Values from experiment

- Ce3Al (hexagonal): density (experimental) 6.342 g/cm³
- In (distorted fcc): density (experimental) 7.3 g/cm³
- Hg2Cl2 (293 K): density (experimental) 7.1 g/cm³
- CoI2 (288 to 298 K): density (experimental) 5.68 g/cm³